CaCO3 (Pnma, aragonite, given as specific gravity) | experimental | density 2.93 g/cm³
VSi2 (hexagonal) | experimental | density 4.7 g/cm³